Laboratory data

formula	unit cell (measured)
Ca10(VO4)6Cl2 (apatite)	c = 6.79 Å
Ba(Er0.5Nb0.5)O3 ((NH4)3FeF6 type ordered perovskite)	a = 8.43 Å
BaGa2GeS6 (trigonal)	c = 8.67 Å
Ag2Se (film, α, low-temperature, oP12)	a = 7.05 Å, b = 7.85 Å, c = 4.33 Å
MgZn2 (η, hexagonal)	a = 5.22 Å, c = 8.57 Å
RbMgF3 (P63/mmc, 6L hexagonal perovskite)	a = 5.86 Å, c = 14.26 Å
SrLi0.25Nb0.75O3 (ceramic, perovskite)	a = 4.01 Å
CaGa2 (P6/mmm, AlB2 type)	a = 4.31 Å, c = 4.31 Å
LaOFeAs (powder, orthorhombic, 120 K)	a = 5.68 Å, b = 5.71 Å, c = 8.72 Å
NdPt0.25Ga3.75 (I4/mmm, BaAl4 type)	a = 4.3 Å, c = 10.1 Å
Mn0.90Pt1.10 (P4/mmm, CuAuI type, face-centred tetragonal cell, 298 K)	a = 3.97 Å, c = 3.73 Å
Sm2Zr2O7 (Fd-3m, powder, pyrochlore)	a = 10.57 Å
W (Im-3m, bcc, 298 K)	a = 3.16 Å
CuBi2(VO4)O2 (namibite)	a = 11.86 Å, c = 7.49 Å
PbCl2 (cotunnite)	a = 4.54 Å, b = 7.62 Å, c = 9.05 Å
Ni0.8Zn0.2(OH)2 (P-3m1, brucite type)	a = 3.12 Å, c = 4.61 Å
PrSn3 (Pm-3m, L1_2)	a = 4.72 Å
MoS2	a = 3.2 Å
Mg2CO3(OH)2(H2O)3 (artinite)	a = 16.56 Å, b = 3.15 Å, c = 6.22 Å
Mg3N2 (cubic)	a = 9.97 Å
Na8Ge4Se10 (monoclinic)	a = 13.1 Å, b = 12.06 Å, c = 14.1 Å
CaYb2O4 (monoclinically distorted CaFe2O4 type)	a = 9.73 Å, b = 3.32 Å, c = 11.57 Å
AuSn (P63/mmc, NiAs type)	a = 4.31 Å, c = 5.51 Å
DyCo2.9Ga2.1 (HoNi2.6Ga2.4 type)	a = 8.8 Å, c = 4.05 Å
YV2Al20 (Fd-3m, CeCr2Al20 type)	a = 14.51 Å
Pb2TiOF(SeO3)2Cl (monoclinic)	a = 8.29 Å, b = 5.38 Å, c = 10.72 Å
Cr0.975Mo0.025 (polycrystal, 4.5 wt% Mo, 293 K)	a = 2.89 Å
Cu2GeSe3 (diamond-like)	a = 5.58 Å, c = 10.96 Å
AgInSe2 (298 K)	a = 6.09 Å
Co(NH3)6Br2 (J1_1 (K2PtCl6 type))	a = 10.39 Å
Li2GeO3	a = 9.6 Å, c = 4.8 Å
Ni3P (I-4, powder, Ni3P type, 298 K)	c = 4.39 Å